Laboratory data

Q: What monoclinic angle β has been measured for Rb0.3MoO3?
A: 93.9 °.

Q: What monoclinic angle β has been measured for Hg2(NO2)2?
A: 108.74 °.

Q: What monoclinic angle β has been measured for CrCl3 (AlCl3 type, 298 K)?
A: 108.49 °.

Task: give the experimental result for RbAlSi3O8 (high sanidine, 298 K).
Answer: monoclinic angle β 116.29 °

Q: What monoclinic angle β has been measured for Mn50Ni41Sn9 (powder, 7M martensite superstructure, post-annealed, 298 K)?
A: 93.97 °.

Task: give the experimental result for CaCu (β).
Answer: monoclinic angle β 94.3 °

Task: give the experimental result for CuF2 (monoclinic).
Answer: monoclinic angle β 96.57 °

Task: give the experimental result for K2FeF5(H2O) (298 K).
Answer: monoclinic angle β 96.5 °

Q: What monoclinic angle β has been measured for Mg4Ga4Ge3O16 (sapphirine series, PPS polysome)?
A: 110.29 °.

Q: What monoclinic angle β has been measured for CuO (tenorite, monoclinic)?
A: 99.47 °.

Task: give the experimental result for Am2(SO4)3(H2O)8.
Answer: monoclinic angle β 102.4 °

Task: give the experimental result for MnSO4(H2O)6 (chvaleticeite).
Answer: monoclinic angle β 98 °

Task: give the experimental result for FePO4(H2O)2 (metastrengite (phosphosiderite)).
Answer: monoclinic angle β 90.6 °

Task: give the experimental result for Na6Mg(SO4)4 (vanthoffite).
Answer: monoclinic angle β 113.3 °

Q: What monoclinic angle β has been measured for YCl3 (AlCl3 type, 298 K)?
A: 111 °.

Task: give the experimental result for GdCa4O(BO3)3.
Answer: monoclinic angle β 101.25 °